Measured properties

Q: What Young's modulus has been measured for Al2O3 (ceramic, Lucalox dense alumina)?
A: 393 GPa.